Values from experiment

## NaCl
Measured results
microindentation hardness: 0.212 GPa

## CaB6 (1 N load, 298 K)
Measured results
microindentation hardness: 16.2 GPa

## ZrC (2003 K)
Measured results
microindentation hardness: 1.3 GPa

## LaSi (load 0.5-0.8 N, 293 K)
Measured results
microindentation hardness: 6.32 GPa

## VO2 (load 0.29 N, 364 K)
Measured results
microindentation hardness: 6.41 GPa

## NbB2
Measured results
microindentation hardness: 25.9 GPa

## Cu2SnTe3 (298 K)
Measured results
microindentation hardness: 1.97 GPa

## La0.2Y0.8B6 (approximate, read from figure)
Measured results
microindentation hardness: 22 GPa

## ReB2 (100 g load, low-load value)
Measured results
microindentation hardness: 40 GPa

## ZnSnAs2
Measured results
microindentation hardness: 4.55 GPa

## CdSiP2 (chalcopyrite)
Measured results
microindentation hardness: 10.5 GPa

## BeO (Berkovich indenter, 2 N load)
Measured results
microindentation hardness: 10.85 GPa

## MoB (δ, tetragonal)
Measured results
microindentation hardness: 15.7 GPa

## TiC
Measured results
microindentation hardness: 29 GPa

## CdS (P63mc, (0001) face, wurtzite, 300 K)
Measured results
microindentation hardness: 0.9 GPa

## Al6Si2O13 (mullite, 1273 K)
Measured results
microindentation hardness: 10 GPa